For Ti0.25Zr0.75, the band gap is zero. Zr3Ir is metallic, so its band gap is 0 eV. OsZrP is a metal, with no band gap. NiZr has a band gap of 0 eV. It is a metal.